Laboratory data

Researchers measured ZnS (S pressure 0.5 atm, for S, 1013 to 1373 K) and found that its activation energy of diffusion is 2.2 eV.
Researchers measured Ti (α, for N, 1473 to 1723 K) and found that its activation energy of diffusion is 2.4 eV.
When Fe (α (bcc), impurity diffusion, for C) is measured, the activation energy of diffusion is 0.83 eV.
Researchers measured Al2O3 (for O) and found that its activation energy of diffusion is 7.5 eV.
Researchers measured Al2O3 (R-3c, α, self-diffusion, attributed to intrinsic diffusion, for O) and found that its activation energy of diffusion is 6.6 eV.
Researchers measured Cu (for Si) and found that its activation energy of diffusion is 1.7 eV.
Researchers measured LiNbO3 (MgO source, for Mg) and found that its activation energy of diffusion is 1.4 eV.
Researchers measured Pt (self-diffusion, for Pt) and found that its activation energy of diffusion is 3 eV.
Researchers measured Cu2O (volume self-diffusion, neutral oxygen interstitials dominant, for O) and found that its activation energy of diffusion is 1.5 eV.
Researchers measured GaAs (effective, n-type Si-doped, deuterium plasma exposure, for H) and found that its activation energy of diffusion is 1.4 eV.
When Al (for Al) is measured, the activation energy of diffusion is 1.3 eV.
When Si (for Ga) is measured, the activation energy of diffusion is 3.5 eV.
When GaSb (for Li, 550 to 930 K) is measured, the activation energy of diffusion is 0.7 eV.
Researchers measured Al (for Cu) and found that its activation energy of diffusion is 1.4 eV.
Researchers measured NaCl (single-vacancy contribution, for Cl, 793 to 1018 K) and found that its activation energy of diffusion is 2.1 eV.
When InSb (for Cd) is measured, the activation energy of diffusion is 1.8 eV.
When Fe (Im-3m, α (bcc), for C) is measured, the activation energy of diffusion is 0.91 eV.
When NaAl11O17 (β-alumina, Na+ ion diffusion, nominal formula, samples usually Na-rich, for Na) is measured, the activation energy of diffusion is 0.17 eV.
When Si (self-interstitial contribution (DiCi product) only, for Si) is measured, the activation energy of diffusion is 4.9 eV.
When Si0.7Ge0.3 (unstrained, for Ge) is measured, the activation energy of diffusion is 3.8 eV.
When ZnO (for Zn, 1223 to 1653 K) is measured, the activation energy of diffusion is 3.2 eV.
When Pb0.88Sn0.12 (for Ag) is measured, the activation energy of diffusion is 0.57 eV.
Researchers measured Al (bulk (lattice) self-diffusion, for Al) and found that its activation energy of diffusion is 1.4 eV.
Researchers measured Ge (for B, 1073 to 1173 K) and found that its activation energy of diffusion is 4.6 eV.
When Nb (for O, 423 to 623 K) is measured, the activation energy of diffusion is 1.2 eV.
Researchers measured Si (intrinsic, inert ambient, for As, 1223 to 1423 K) and found that its activation energy of diffusion is 4.1 eV.
Researchers measured Cu (for Fe, 973 to 1348 K) and found that its activation energy of diffusion is 2.2 eV.
When Ni (below 631 K, for H) is measured, the activation energy of diffusion is 0.42 eV.
When Hg0.8Cd0.2Te (slow component, independent of Hg pressure, for Hg, 673 to 763 K) is measured, the activation energy of diffusion is 1.5 eV.
When Si (low dopant concentration, for Al) is measured, the activation energy of diffusion is 3.5 eV.
When GaAs (apparent (effective) diffusion coefficient, non-ideal diffusion, for Li) is measured, the activation energy of diffusion is 1 eV.
Researchers measured Fe (α, for N) and found that its activation energy of diffusion is 0.78 eV.